Reported measurements

Experiment gives ZnI2 (hexagonal) a melting point of 446 °C.
Experiment gives Cs0.5Rb0.5 (melting minimum of continuous solid solution) a melting point of 9 °C.